{"formula": "Pu2O3", "source": "lab-measured", "density [g/cm³]": 11}